Values from experiment

composition	reflectance (experimental) [%]
Au (film, at 9000 nm, chemically deposited)	96.7
TiO2 (I41/amd, anatase, visible light)	20
InSb (at 127000 nm, free-carrier reflectivity minimum, far infrared, 300 K)	10.4
Cu2FeSnS4 (at 600 nm, stannite, mean of natural samples, unpolarised light)	27.4
PdBi (at 700 nm, sobolevskite, R2, higher reflectance of anisotropic grain)	68.3
Cr (at 9000 nm, polished, near-normal incidence)	92
FeAsS (at 640 nm, arsenopyrite, along a)	53.6
Pb4FeSb6S14 (at 579 nm, jamesonite, in the basal plane)	34.7
Ag (at 2000 nm, polished, near-normal incidence)	97.3
Os (at 193 nm)	55
Al (film, at 220 nm, freshly evaporated opaque film)	91.5
Fe2O3 (R-3c, haematite, polished section, visible light, along c)	26
Zn (at 4000 nm)	96.2
Mn2SiO4 (at 589.3 nm, tephroite)	8.2
CuS (P63/mmc, at 420 nm, covellite, maximum)	30
Sn (I41/amd, at 400 nm, tetragonal, R1, higher of two polarisations)	76.3